Values from experiment

formula, source, core-level binding energy [eV]
"AlN (film, 2p, for Al)", measured, 73.3
"Nb (3p3/2, for Nb)", measured, 360.6
"HfO2 (4d3/2, for Hf)", measured, 223
"NaNbO3 (Pmc21, powder, orthorhombic, 1s, for O)", measured, 529.6
"ZnO (O 1s, referenced to adventitious C 1s at 284.6 eV, for O)", measured, 530.3
"Co(OH)2 (Co 3p (1/2, 3/2 unresolved), for Co)", measured, 60.6
"CuCo2S4 (carrollite, 2p3/2, for Co)", measured, 779
"SiO2 (O 1s, referenced to C 1s = 284.4 eV, for O)", measured, 532.65